Experimental results

compound & method & band gap [eV] \\
\hline
AgInSe2 (chalcopyrite) & experiment & 1.24 \\
Si (thermal band gap, 300 K) & experiment & 1.12 \\
In0.72Ga0.28As0.61P0.39 (on InP substrate) & experiment & 0.95 \\
GaS (β, indirect) & experiment & 2.5 \\